Experimental results

By experiment, one obtains for K2Mg(SO4)2(H2O)6 (at 434 nm, greatest principal value) a refractive index of 1.5.
By experiment, one obtains for CaSO4(H2O)2 (at 589 nm, gypsum, single value for biaxial mineral) a refractive index of 1.5.
Measurements on Fe (at 446 nm, 45° angle of incidence, magneto-optic measurement, 298 K) yield a refractive index of 2.
Measurements on MoSi2 (I4/mmm, at 619.9 nm, C11b, in the basal plane) yield a refractive index of 4.7.